Laboratory data

composition & method & static permittivity \\
\hline
Na0.475K0.475Ca0.05Nb0.95Ti0.05O3 (ceramic, perovskite, at 10 kHz) & experiment & 1320 \\
Bi0.7Ba0.3Fe0.7Ti0.3O3 (at 1 MHz, near cubic-rhombohedral phase coexistence, 298 K) & experiment & 500 \\
La5AlTi3O15 (ceramic, at microwave frequency) & experiment & 33 \\
Ba0.85Ca0.15Ti0.90Zr0.10O3 (ceramic, perovskite, molten-salt powder, 94% dense, grains over 20 um) & experiment & 2650 \\
BeO (ceramic, α, at 10 GHz, 99.5% BeO, 2.90 g/cm3, 298 K) & experiment & 6.6 \\
Ca0.65La0.35Ti0.65Ga0.35O3 (ceramic, at microwave frequency) & experiment & 48 \\
BaTiO3 (ceramic, poled, constant stress, along poling axis) & experiment & 1700 \\
BaTiO3 (ceramic, at 1 MHz, commercial ceramic, 293 K) & experiment & 1140 \\
Ni0.4Zn0.6Fe2O4 (Fd-3m, ceramic, spinel, at 1 GHz, 3.7% porosity) & experiment & 11 \\
CaZrO3 (ceramic, microwave frequency) & experiment & 27 \\
Zn2SiO4 (ceramic, willemite, at microwave frequency) & experiment & 6.6 \\
SiO2 (α-quartz, constant stress (free), along c) & experiment & 4.6 \\